Measured properties

When SmS2 is measured, the density is 5.66 g/cm³.